Table 8. Band gap of some solids
Material	E_g (eV)
Li4GeS4	4.13
AgSbS2	1.72